Reported measurements

formula, source, formation enthalpy [kJ/mol]
Fe0.95O (298 K), experimental, -264
"NaHF2 (trigonal, 298 K)", experimental, -922
"VO2 (alpha, monoclinic, 298 K)", experimental, -717.6
ZnO (298 K), experimental, -349.4
Fe(H2PO4)3(H2O) (298 K), experimental, -4162.7
"UO2.25 (orthorhombic, 298 K)", experimental, -1131
Na2O2 (298 K), experimental, -505
AlI3 (298 K), experimental, -310.2
"UO2F2(H2O)3 (derived from measured dehydration enthalpy, 298.15 K)", experimental, -2534.4
Ca2B2O5 (298 K), experimental, -2757
"TeO2 (Pbca, tellurite, 298.15 K)", experimental, -325.3
"LiH (Fm-3m, NaCl type, 298 K)", experimental, -90.56
"TiS (hexagonal, 298 K)", experimental, -269
"Co0.90Se (re-assessment of experimental data, 298.15 K)", experimental, -58.8
BaMoO4, experimental, -1548
"AgBr (Fm-3m, rock-salt, 298 K)", experimental, -100.6
CeO2 (298 K), experimental, -1000
Na3VO4, experimental, -1757
Ta2Si (tetragonal), experimental, -126.4
CoBr2, experimental, -232.2
Mn5Si3, experimental, -230.1
Rb2O (298 K), experimental, -350
"Ca2Al2SiO7 (gehlenite, Al/Si disordered)", experimental, -4007.6
"S (monoclinic, 298 K)", experimental, 0.34
"TiO2 (amorphous, 298 K)", experimental, -879
LiCl (298.15 K), experimental, -408.7
"PbO2 (P42/mnm, rutile, 298 K)", experimental, -276.6
Ca3Ti2O7 (298 K), experimental, -4004
Mg2FeH6, experimental, -232.2
"Y2(SeO3)3 (derived from high-temperature equilibria, uncertainty 50 kJ/mol, 298.15 K)", experimental, -2893
"Sn (grey, relative to white Sn)", experimental, -2
"Lu2O3 (Ia-3, C-type (bcc), 298.15 K)", experimental, -1879